Laboratory data

Experiment gives Rh (film, at 10000 nm) a reflectance of 96 %. Experiments find that PbSnS2 (Pnma, at 640 nm, teallite, R2, polished section) has a reflectance of 44 %. Experiment gives Ag (film, at 220 nm, fresh vacuum-evaporated surface) a reflectance of 28 %. Experiment gives UO2 (uraninite, white light, natural mineral, mean value) a reflectance of 17 %. Experiments find that CoS2 (Pa-3, at 640 nm, cattierite, natural mineral, minor Ni and Fe) has a reflectance of 41 %. Experiment gives K (at 413 nm) a reflectance of 90 %. Experiment gives Tl2S (R-3, at 589 nm, carlinite, R1, lower of the bireflectance pair) a reflectance of 39 %. Experiment gives Cu (film, at 10000 nm, evaporated film) a reflectance of 99 %. Experiments find that Pt (at 700 nm, mainly polished surfaces, 298 K) has a reflectance of 69 %. Experiments find that Ag4SeS (at 580 nm, aguilarite, natural mineral) has a reflectance of 30 %. Experiment gives Mo (at 650 nm) a reflectance of 50 %. Experiments find that Bi2S3 (at 625 nm, bismuthinite, natural mineral, unpolarised, mean of many measurements) has a reflectance of 43 %. Experiments find that Au (film, at 10000 nm, evaporated mirror coating, approximate) has a reflectance of 98 %. Experiments find that Pb3Sb8S15 (C2/c, at 580 nm, fülöppite, R1, lower polarised reflectance) has a reflectance of 31 %. Experiments find that Pt (film, at 600 nm, freshly evaporated mirror coating) has a reflectance of 75 %. Experiment gives CuSbS2 (Pnma, at 400 nm, chalcostibite, R1, natural mineral) a reflectance of 37 %. Experiments find that Fe (at 700 nm, bulk metal, 298 K) has a reflectance of 60 %. Experiment gives CaWO4 (scheelite, white-light average, not a single wavelength) a reflectance of 11 %. Experiments find that Bi2Se3 (R-3m, at 640 nm, paraguanajuatite, R1, lower of two polarisations, natural mineral) has a reflectance of 49 %. Experiments find that Cu3SbS4 (famatinite, white light, natural mineral, mean value) has a reflectance of 27 %. Experiment gives PtS (at 589 nm, cooperite, Re' (extraordinary, oblique section); natural, 1.5 wt% Pd, 0.8 wt% Ni) a reflectance of 46 %. Experiments find that CoAsS (cobaltite, visible light) has a reflectance of 53 %. Experiment gives MnS2 (hauerite, visible light) a reflectance of 25 %. Experiments find that Cu (film, at 10000 nm, evaporated) has a reflectance of 99 %.